Experimental results

composition & method & reflectance [%] \\
\hline
Si (at 589 nm) & experiment & 36 \\
Cu12As4S13 (I-43m, at 400 nm, tennantite) & experiment & 31 \\
Cu (at 2480 nm) & experiment & 98 \\
Ag3Mn2Pb4Sb7As4S24 (P21/c, at 471.1 nm, oyonite, Rmax, polarized, in air) & experiment & 40 \\
FeSbS (at 400 nm, gudmundite, mean over grains, unpolarised light, in air) & experiment & 48 \\
CsBr (at 121200 nm, reststrahlen peak maximum, 298 K) & experiment & 88 \\
Bi (at 660 nm, native bismuth, minimum reflectance Rp of polished section) & experiment & 65 \\
Ag (yellow light) & experiment & 95 \\
PtAs2 (Pa-3, at 700 nm, sperrylite) & experiment & 53 \\
Te (at 580 nm, tellurium, R2 of bireflectance pair, polished section) & experiment & 68 \\
Al (Fm-3m, at 1000 nm, fcc) & experiment & 96 \\
Fe3Si (Fm-3m, at 546 nm, gupeiite) & experiment & 54 \\
Ir (at 3000 nm, polished, near-normal incidence) & experiment & 91 \\
Ni3Fe (Fm-3m, at 540 nm, awaruite, natural mineral) & experiment & 64 \\
Fe2TiO5 (pseudobrookite, rounded value) & experiment & 15 \\
Ag (at 10600 nm, 298 K) & experiment & 99 \\
Bi (at 450 nm, native bismuth, maximum reflectance Rg of polished section) & experiment & 60 \\
Al (film, at 10000 nm, evaporated film, composite data from Kramers-Kronig analysis of reflectance, 298 K) & experiment & 99 \\
NaCl (at 10000 nm) & experiment & 3.9 \\
Fe9S10 (at 589 nm, pyrrhotite, hexagonal, along c) & experiment & 41 \\
HgSb4S8 (C2/c, at 580 nm, livingstonite, R2, maximum for polarised light) & experiment & 39 \\
(GeTe)0.85Sn0.15 (amorphous, film, at 633 nm) & experiment & 37 \\
Zn (at 668 nm) & experiment & 73 \\
Au (at 4000 nm) & experiment & 98 \\
Nb (at 10000 nm) & experiment & 96 \\
AgCN (at 83000 nm, residual-ray band) & experiment & 32 \\
CuFeSe2 (at 650 nm, eskebornite, R'e, apparent extraordinary ray, may be oblique to c, along c) & experiment & 29 \\
RhAs (Pnma, at 420 nm, cherepanovite, R2, higher of two polarisation values) & experiment & 40 \\
Cu (at 1550 nm, electrolytically polished or vacuum-deposited surface, 298 K) & experiment & 98 \\
Eu (at 1600 nm, smooth surface, 298 K) & experiment & 64 \\
Ti (at 589 nm, largest of several measurements, 300 K) & experiment & 49 \\
Cu2O (at 700 nm, cuprite) & experiment & 23 \\